Task: give the experimental result for C (Fd-3m, diamond, 600 K).
Answer: linear thermal expansion coefficient 3.09 10⁻⁶/K

Q: What linear thermal expansion coefficient has been measured for RuO2 (tetragonal, along c, 298 K)?
A: -1.4 10⁻⁶/K.